Another example is K₂La₂Ti₃O₁₀, with a bandgap of 3.6 eV.

La₇Ni₃ has no bandgap: it is a metal.